Experimental results

Rh (fcc, 293 to 373 K) by measurement -> linear thermal expansion coefficient 8.5 10⁻⁶/K
Si (nominal value, 300 K) by measurement -> linear thermal expansion coefficient 2.6 10⁻⁶/K
Cr (standard conditions) by measurement -> linear thermal expansion coefficient 4.9 10⁻⁶/K
Al (at STP) by measurement -> linear thermal expansion coefficient 25 10⁻⁶/K
Te (trigonal, in the basal plane, 260 K) by measurement -> linear thermal expansion coefficient 28 10⁻⁶/K
Au (103 K) by measurement -> linear thermal expansion coefficient 12 10⁻⁶/K
CdS (P63mc, wurtzite, 600 K) by measurement -> linear thermal expansion coefficient 5.9 10⁻⁶/K
Cr2O3 (293 to 1673 K) by measurement -> linear thermal expansion coefficient 9.6 10⁻⁶/K
Mg (P63/mmc, hcp (A3), in the basal plane, 350 K) by measurement -> linear thermal expansion coefficient 27 10⁻⁶/K
Zr2P2O9 (along a, 298 to 873 K) by measurement -> linear thermal expansion coefficient 3.6 10⁻⁶/K
Be3N2 by measurement -> linear thermal expansion coefficient 2.5 10⁻⁶/K
SnO2 (P42/mnm, rutile) by measurement -> linear thermal expansion coefficient 3.4 10⁻⁶/K
ThO2 (273 to 773 K) by measurement -> linear thermal expansion coefficient 8.5 10⁻⁶/K
KBr (100 to 600 K) by measurement -> linear thermal expansion coefficient 40 10⁻⁶/K
Mg2Al4Si5O18 (polycrystal, 298 to 1273 K) by measurement -> linear thermal expansion coefficient 2.8 10⁻⁶/K
Al2SiO5 (kyanite, natural sample, along a, 298 to 1073 K) by measurement -> linear thermal expansion coefficient 7.7 10⁻⁶/K
CsI (293 K) by measurement -> linear thermal expansion coefficient 49 10⁻⁶/K
CaLa4(SiO4)3O (apatite, along c, 298 to 1253 K) by measurement -> linear thermal expansion coefficient 6 10⁻⁶/K
La0.2Sr0.8V0.9Nb0.1O3 (oxygen-nonstoichiometric (3-delta), in 10% H2-N2, 373 to 1273 K) by measurement -> linear thermal expansion coefficient 15 10⁻⁶/K
Fe2O3 (hematite, in the basal plane, 298 K) by measurement -> linear thermal expansion coefficient 12 10⁻⁶/K
AlN (ceramic, 413 K) by measurement -> linear thermal expansion coefficient 3.6 10⁻⁶/K
Y2BaCuO5 (powder, along c, 298 to 723 K) by measurement -> linear thermal expansion coefficient 9.8 10⁻⁶/K
TiC (Fm-3m, NaCl type, 298 to 1773 K) by measurement -> linear thermal expansion coefficient 9.4 10⁻⁶/K
Sn (bc tetragonal) by measurement -> linear thermal expansion coefficient 21 10⁻⁶/K
V (800 K) by measurement -> linear thermal expansion coefficient 11 10⁻⁶/K
TiO2 (ceramic, 1100 K) by measurement -> linear thermal expansion coefficient 9.8 10⁻⁶/K
Al by measurement -> linear thermal expansion coefficient 23 10⁻⁶/K
La2O3 (hexagonal A-form, along c, 1173 to 1573 K) by measurement -> linear thermal expansion coefficient 17 10⁻⁶/K
TiB2 by measurement -> linear thermal expansion coefficient 9 10⁻⁶/K
Gd (P63/mmc, hcp, in the basal plane) by measurement -> linear thermal expansion coefficient 6.3 10⁻⁶/K
Al2O3 (ceramic, 99.5% pure substrate, density 3.85 g/cm3, 298 to 973 K) by measurement -> linear thermal expansion coefficient 7.3 10⁻⁶/K
Si3N4 (P63/m, β, 298 to 1273 K) by measurement -> linear thermal expansion coefficient 3 10⁻⁶/K